Measured properties

composition, source, cohesive energy [kJ/mol]
"Al (atomisation enthalpy at 298 K, 298 K)", experimental, 330
Rb (sublimation energy to atomic gas), experimental, 86
Nb (enthalpy of formation of monatomic vapour), experimental, 724
Ni (enthalpy of atomization), experimental, 431